[experimental] B4C (ceramic, hot pressed, 97% purity, 99% dense, average of seven samples): longitudinal speed of sound = 13.89 km/s
[experimental] CaAl2Si2O8 (polycrystal, anorthite, hot-isostatic-pressed, ambient pressure, 298 K): longitudinal speed of sound = 7.28 km/s
[experimental] AgCl (along [110], 293 K): longitudinal speed of sound = 3.13 km/s
[experimental] CaGeO3 (I41/a, garnet (tetragonal)): longitudinal speed of sound = 6.97 km/s
[experimental] SiO2 (quartz, average for zero-porosity isotropic aggregate): longitudinal speed of sound = 6.05 km/s
[experimental] PbMoO4: longitudinal speed of sound = 3.66 km/s
[experimental] SrF2 (cubic, along [111], 298 K): longitudinal speed of sound = 5.3 km/s
[experimental] Fe2SiO4 (Fd-3m, polycrystal, spinel): longitudinal speed of sound = 8.05 km/s
[experimental] RbCl (298 K): longitudinal speed of sound = 3.08 km/s
[experimental] Mg0.85Fe0.15SiO3 (orthopyroxene, along [101]): longitudinal speed of sound = 8.015 km/s
[experimental] Mg1.84Fe0.16SiO4 (olivine, along [010]): longitudinal speed of sound = 7.72 km/s
[experimental] AlAs (F-43m, zincblende, along [100]): longitudinal speed of sound = 5.66 km/s
[experimental] CdSe (300 K): longitudinal speed of sound = 3.86 km/s
[experimental] KAl3Si3O10(OH)2 (muscovite, along [110]): longitudinal speed of sound = 8.06 km/s
[experimental] C (Fd-3m, diamond, type I, along [110], 300 K): longitudinal speed of sound = 18.3 km/s
[experimental] Nb (along [110]): longitudinal speed of sound = 5.03 km/s
[experimental] Na0.62WO3 (cubic, Hill average of single-crystal elastic constants, 508 K): longitudinal speed of sound = 7.266 km/s
[experimental] SiO2 (amorphous, 298 K): longitudinal speed of sound = 5.945 km/s
[experimental] Ca3Al2Si3O12 (Ia-3d, grossular, Voigt-Reuss-Hill average, 298 K): longitudinal speed of sound = 9.31 km/s
[experimental] Au (plate (bulk) velocity): longitudinal speed of sound = 3.24 km/s
[experimental] ZnO (hexagonal, along c, 293 K): longitudinal speed of sound = 6.0961 km/s
[experimental] Al2SiO4F2 (topaz, mean value for mineral): longitudinal speed of sound = 8.9 km/s
[experimental] Na0.84Ca0.16Al1.16Si2.84O8 (plagioclase, along [011]): longitudinal speed of sound = 6.45 km/s
[experimental] GeO2 (rutile, 298 K): longitudinal speed of sound = 8.56 km/s